Laboratory data

- Cu0.772Al0.182Be0.046: density (measured) 7420 kg/m³
- CrSi2 (hexagonal): density (measured) 4980 kg/m³
- La0.9Sr0.1Ga0.8Mg0.2O2.85 (from lattice constants, 298 K): density (measured) 6660 kg/m³
- Ag (293 K): density (measured) 10500 kg/m³
- Al2O3 (single crystal or bulk): density (measured) 4000 kg/m³
- Pb(Mg0.3333Nb0.6667)0.67Ti0.33O3: density (measured) 8040 kg/m³
- Al (typical engineering value): density (measured) 2700 kg/m³
- Co (600 K): density (measured) 8740 kg/m³
- ZrO2 (ceramic, engineering ceramic): density (measured) 6000 kg/m³
- Pt (294.25 K): density (measured) 21400 kg/m³
- Fe0.582Mn0.306Si0.112: density (measured) 7200 kg/m³
- TiO2 (Pbca, brookite, theoretical density from unit cell): density (measured) 4130 kg/m³
- PbTe (cubic, 293 K): density (measured) 8160 kg/m³
- SbI3 (290 K): density (measured) 4920 kg/m³
- Mn0.15Zn0.85Fe2O4 (Fd-3m, powder, spinel, X-ray density, nanocrystalline, nominal composition, secondary Fe2O3 phase present): density (measured) 5310 kg/m³
- Li2SiO3 (theoretical density, 298 K): density (measured) 2530 kg/m³
- Zn2Nd8(SiO4)6O2 (P63/m): density (measured) 5680 kg/m³
- Au (bulk): density (measured) 19300 kg/m³
- C (graphite, 293 K): density (measured) 2260 kg/m³
- Ce (400 K): density (measured) 6850 kg/m³
- La2S3: density (measured) 5000 kg/m³
- Al2O3 (hexagonal): density (measured) 3970 kg/m³
- Fe0.717Al0.283 (16 wt% Al, 298 K): density (measured) 6500 kg/m³
- CsNO3 (298 K): density (measured) 3680 kg/m³
- LiNO3: density (measured) 2310 kg/m³
- (Fe0.6Ni0.4)3(V0.96Ti0.04) (Pm-3m, L1_2): density (measured) 7600 kg/m³
- GaBr3 (298 K): density (measured) 3690 kg/m³
- Si (rounded, for growth from melt): density (measured) 2300 kg/m³
- As (most common modification): density (measured) 5730 kg/m³
- (NH4)2Fe(SO4)2(H2O)6 (293 K): density (measured) 1860 kg/m³
- (ZrO2)0.821(Y2O3)0.179 (cubic): density (measured) 5830 kg/m³
- Cl2 (solid, solid at low temperature): density (measured) 2030 kg/m³